Values from experiment

By experiment, one obtains for ZnAs2 (monoclinic, E perpendicular to c, p-type, optical absorption, in the basal plane, 297 K) an optical gap of 0.93 eV.

Measurements on Si0.52Ge0.48 (amorphous, film, hydrogenated amorphous alloy) yield an optical gap of 1.34 eV.

By experiment, one obtains for CdTe (film, hexagonal, SILAR-grown polycrystalline film, 272 nm thick, grain size about 22 nm) an optical gap of 1.41 eV.

By experiment, one obtains for AgInS2 (orthorhombic, excitonic gap, n=1 A exciton energy; sample quenched from above 1000 K, absorption, 2 K) an optical gap of 2.02 eV.

By experiment, one obtains for In2O3 (film, direct allowed, 74.3 nm thick, O2 pressure 5E-5 mbar, annealed at 300 C, Tauc plot) an optical gap of 3.61 eV.

Measurements on NiO (crystalline, indirect) yield an optical gap of 3.58 eV.

By experiment, one obtains for Si0.78H0.20N0.02 (amorphous, film, hydrogenated, 20 at.% H, 2 at.% N, ellipsometry) an optical gap of 1.6 eV.

By experiment, one obtains for Ca0.86Sr0.14CuO2 (infinite-layer, charge-transfer gap) an optical gap of 1.55 eV.